Values from experiment

## Ag (standard sublimation enthalpy)
Lab-measured results
cohesive energy: 285 kJ/mol